Reported measurements

[lab-measured] SiC (F-43m, film, zincblende): zone-centre TO phonon = 797 cm⁻¹
[lab-measured] CdTe (polished on pitch, 293 K): zone-centre TO phonon = 140 cm⁻¹
[lab-measured] AlN (P63mc, wurtzite, A1, low temperature): zone-centre TO phonon = 614 cm⁻¹
[lab-measured] Sr0.40Ba0.60F2 (Fm-3m, fluorite): zone-centre TO phonon = 199 cm⁻¹
[lab-measured] ZnTe (300 K): zone-centre TO phonon = 182.5 cm⁻¹
[lab-measured] Hg0.8Cd0.2Te (F-43m, zincblende, lower of two TO modes, 77 K): zone-centre TO phonon = 120 cm⁻¹
[lab-measured] EuSe (Fm-3m, cubic, 300 K): zone-centre TO phonon = 127.8 cm⁻¹
[lab-measured] GaN (P63mc, wurtzite, A1 (E parallel to c)): zone-centre TO phonon = 533 cm⁻¹
[lab-measured] ZnS (zincblende): zone-centre TO phonon = 282 cm⁻¹
[lab-measured] KF (Fm-3m, film, NaCl structure, 298 K): zone-centre TO phonon = 194 cm⁻¹
[lab-measured] AgBr: zone-centre TO phonon = 80.2 cm⁻¹
[lab-measured] AlN (P63mc, wurtzite, E1): zone-centre TO phonon = 668 cm⁻¹
[lab-measured] CdSe: zone-centre TO phonon = 170 cm⁻¹
[lab-measured] C (Fd-3m, diamond, triply degenerate, no LO-TO splitting): zone-centre TO phonon = 1332 cm⁻¹
[lab-measured] GaP: zone-centre TO phonon = 365 cm⁻¹
[lab-measured] Al0.88In0.12N (P63mc, film, wurtzite, E1, bottom of compositionally graded layer on GaN): zone-centre TO phonon = 637.3 cm⁻¹
[lab-measured] AlN (wurtzite, E1 (E perpendicular to c)): zone-centre TO phonon = 672 cm⁻¹
[lab-measured] KCl (low temperature): zone-centre TO phonon = 151 cm⁻¹
[lab-measured] GaN (P63mc, film, wurtzite, E1, heteroepitaxial, residual stress): zone-centre TO phonon = 558.8 cm⁻¹
[lab-measured] TlI (Pm-3m, CsCl type): zone-centre TO phonon = 53 cm⁻¹
[lab-measured] ZnS (F-43m, zincblende): zone-centre TO phonon = 282 cm⁻¹
[lab-measured] Si (diamond, wafer): zone-centre TO phonon = 520.6 cm⁻¹
[lab-measured] LiF (85 K): zone-centre TO phonon = 315 cm⁻¹
[lab-measured] Si: zone-centre TO phonon = 522 cm⁻¹